Ba2SnS3F2 is a wide-gap material whose band gap is around 3.21 eV. Ga4Pb4GeS12 is characterized by a band gap of approximately 2.35 eV.